compound	reflectance (measured) [%]
CaF2 (at 83000 nm, fluorite, residual-ray band)	21.6
Sb (at 650 nm, polished surface, 293 K)	65.5